Laboratory data

According to lab measurements, TiC (Fm-3m, NaCl type, 293 K) has a formation enthalpy of -184.6 kJ/mol.